## ZnSO4(H2O)7
Experimental results
piezoelectric coefficient d25: -3.5 pC/N